Experimental results

By experiment, one obtains for Ni3Sn4 (Ni3Sn4 type) a unit cell of a = 12.236 Å, b = 4.052 Å, c = 5.226 Å.